YRuB₂ is a metallic conductor, and has no forbidden gap.

The forbidden gap of Re₃Si₅Y₂ is 0 eV, as it is metallic.

Y₂C₂Br₂ has no forbidden gap: it is a metal.

How wide is the forbidden gap in YP? It's about 1.0 eV.